Band gap
- MoO3: 3.0 eV
- Mo5Ge3: 0 eV